Values from experiment

Ce2O3 (hexagonal rare-earth sesquioxide) by measurement -> melting point 2210 °C
NiSbS (ullmannite) by measurement -> melting point 752 °C